- ZnO (hexagonal, direct, 4 K): band gap (measured) 3.3 eV
- Ce3I(SiS4)2 (monoclinic): band gap (measured) 2.92 eV
- TiO2 (P42/mnm, rutile, indirect, E perpendicular to c, electroreflectance, in the basal plane, 80 K): band gap (measured) 3.0 eV
- ZnS (cubic, 298 K): band gap (measured) 3.6 eV
- AgInSe2 (I-42d, chalcopyrite): band gap (measured) 1.18 eV
- GaN (P63mc, wurtzite, 1.6 K): band gap (measured) 3.5 eV
- Mg3Al2Si3O12 (Ia-3d, pyrope, normal-incidence specular reflectance, 300 K): band gap (measured) 8.7 eV
- PbTe (rock salt, 300 K): band gap (measured) 0.33 eV